Laboratory data

- SiC (ceramic, typical of most product forms, 298 to 373 K): linear thermal expansion coefficient (experimental) 2.8 10⁻⁶/K
- La (polycrystal, double hcp, 500 K): linear thermal expansion coefficient (experimental) 6.6 10⁻⁶/K
- SiC (F-43m, β, 300 K): linear thermal expansion coefficient (experimental) 2.8 10⁻⁶/K
- LuVO4 (I41/amd, approximate literature average, along a): linear thermal expansion coefficient (experimental) 4 10⁻⁶/K
- GaN (P63mc, wurtzite, high temperature, along a): linear thermal expansion coefficient (experimental) 5.59 10⁻⁶/K
- SiC (ceramic, α, sintered, 3.10 g/cm3, 298 to 973 K): linear thermal expansion coefficient (experimental) 4.02 10⁻⁶/K
- Si (Fd-3m, diamond, approximate): linear thermal expansion coefficient (experimental) 2.5 10⁻⁶/K
- NaAl11O17 (P63/mmc, β-alumina, Na2O-rich, 6.2-6.8% Na2O, along a): linear thermal expansion coefficient (experimental) 7.7 10⁻⁶/K
- Pt (473 K): linear thermal expansion coefficient (experimental) 9.2 10⁻⁶/K
- Cu (99.95% Cu, 293 to 373 K): linear thermal expansion coefficient (experimental) 16.8 10⁻⁶/K
- Mg (along c, 350 K): linear thermal expansion coefficient (experimental) 28 10⁻⁶/K
- Cu0.706Zn0.294 (polycrystal, α, average): linear thermal expansion coefficient (experimental) 19.9 10⁻⁶/K
- Y2O3 (cubic, 1273 K): linear thermal expansion coefficient (experimental) 8.3 10⁻⁶/K
- Nb3Sn (Pm-3n, A15, 293 K): linear thermal expansion coefficient (experimental) 7.2 10⁻⁶/K
- LiF (12 K): linear thermal expansion coefficient (experimental) 0.015 10⁻⁶/K
- Zr0.913Y0.087O1.957 (8 wt% yttria-stabilised zirconia, 293 to 1273 K): linear thermal expansion coefficient (experimental) 10.7 10⁻⁶/K
- Ti (commercial purity, 293 to 473 K): linear thermal expansion coefficient (experimental) 8.6 10⁻⁶/K
- BeAl2O4 (alexandrite (chrysoberyl), Cr-doped, along c): linear thermal expansion coefficient (experimental) 6.7 10⁻⁶/K
- CoO: linear thermal expansion coefficient (experimental) 10 10⁻⁶/K
- LaNbO4 (C2/c, fergusonite, doped with 2 mol% Ca, on cooling, 298 to 773 K): linear thermal expansion coefficient (experimental) 12 10⁻⁶/K
- Ga (along c): linear thermal expansion coefficient (experimental) 16.5 10⁻⁶/K
- MgAl2O4 (ceramic, 293 to 1273 K): linear thermal expansion coefficient (experimental) 8.6 10⁻⁶/K
- Cu (fcc, 273 to 373 K): linear thermal expansion coefficient (experimental) 17 10⁻⁶/K
- CaCO3 (Pnma, aragonite, mean, one-third of volume expansion): linear thermal expansion coefficient (experimental) 21 10⁻⁶/K